Experimental results

formula	density (experimental) [g/cm³]
CaWO4 (tetragonal, 298 K)	6.06
YAlO3 (Ce-doped scintillator)	5.35
BaSO4 (barite, natural mineral, given as specific gravity)	4.5
Mg2SiO4 (olivine)	3.28
Na (solid at melting point, 371 K)	0.9514
Cd10(SeO3)8Br4(HBr)(H2O) (orthorhombic, X-ray density)	5.123
VO2Cl (293 K)	2.29
W2B5	13.1
As (R-3m, calculated from X-ray cell)	5.75
Cs4Ge4S10(H2O)4 (monoclinic, experimental density)	3.11
Yb5S7 (C2/m, monoclinic)	6.88
FeCO3 (siderite, average for mineral)	3.8
Na2BeF4 (orthorhombic, 298 K)	2.47
Na2GeO3 (orthorhombic)	3.31
InNa (Fd-3m, B32)	4.7
Si3N4 (α hexagonal, theoretical density)	3.18
MgSiO3 (enstatite, orthorhombic pyroxene, 298 K)	3.198
Cu3AsS4 (Pmn21, enargite, specific gravity)	4.45
Fe (specific gravity at 60/60 F)	7.86
YSi2 (orthorhombic)	4.501
SnTe3O8 (cubic, experimental density)	6.02
Er (293 K)	9.006
Ge (initial density of shock-test sample)	5.328
As2S3 (orpiment)	3.46